Mn3Al2(SiO4)3 (Ia-3d, garnet, specific gravity calculated from unit cell) | experimental | density 4.197 g/cm³
NaN3 (R-3m, F5_1, trigonal) | experimental | density 1.846 g/cm³
Al2(SO4)3(H2O)18 (alunogen, specific gravity) | experimental | density 1.8 g/cm³
Na3Li3Cr2F12 (Ia-3d, powder, garnet, experimental density, not X-ray) | experimental | density 2.99 g/cm³
Cr2N (hexagonal, theoretical) | experimental | density 6.51 g/cm³
ErSBr (Pmmn, FeOCl type) | experimental | density 5.39 g/cm³
Co (P63/mmc, hcp) | experimental | density 8.94 g/cm³
TlNO2 (Pm-3m, CsCl type) | experimental | density 5.7 g/cm³